Experimental results

Experiments find that BaYCo1.6Cu0.4O6 (double perovskite, oxygen-deficient (O6-delta), wide-range average, may include chemical expansion, 303 to 1123 K) has a linear thermal expansion coefficient of 15.7 10⁻⁶/K.
Experiment gives Al6Si2O13 (polycrystal, mullite, approximate mean value, 298 to 1273 K) a linear thermal expansion coefficient of 5 10⁻⁶/K.
Experiments find that ZnS (243 to 343 K) has a linear thermal expansion coefficient of 6.6 10⁻⁶/K.
Experiments find that Al (99.971% purity) has a linear thermal expansion coefficient of 23.29 10⁻⁶/K.
Experiment gives Nd (4.03 K) a linear thermal expansion coefficient of -0.78 10⁻⁶/K.
Experiments find that Si3N4 (amorphous, film) has a linear thermal expansion coefficient of 1 10⁻⁶/K.
Experiments find that CuCo2O4 (Fd-3m, spinel, 323 to 1173 K) has a linear thermal expansion coefficient of 11.76 10⁻⁶/K.
Experiments find that Al2O3 (rhombohedral) has a linear thermal expansion coefficient of 7 10⁻⁶/K.
Experiment gives BN (hexagonal, graphite structure, along c, 293 K) a linear thermal expansion coefficient of 38 10⁻⁶/K.
Experiments find that H2O (ice I, in the basal plane, 93 to 113 K) has a linear thermal expansion coefficient of 14 10⁻⁶/K.
Experiments find that Cu (deoxidized) has a linear thermal expansion coefficient of 17.6 10⁻⁶/K.
Experiments find that KBr has a linear thermal expansion coefficient of 40 10⁻⁶/K.